[lab-measured] Tb2Sn2O7 (Fd-3m, pyrochlore): Curie-Weiss temperature = -11 K
[lab-measured] MnSe2 (Pa-3, pyrite, Curie-Weiss fit 200-475 K): Curie-Weiss temperature = -483 K
[lab-measured] Cr0.5Cu0.5PS3: Curie-Weiss temperature = 31.5 K
[lab-measured] MnSc2S4 (spinel): Curie-Weiss temperature = -23 K
[lab-measured] PrRh2Ge2: Curie-Weiss temperature = -14 K
[lab-measured] Dy (α, in the basal plane): Curie-Weiss temperature = 169 K
[lab-measured] Ce7Ni3: Curie-Weiss temperature = -38 K
[lab-measured] ErAgSe2 (polycrystal, ErAgSe2 type, Curie-Weiss fit 40-300 K): Curie-Weiss temperature = -2.8 K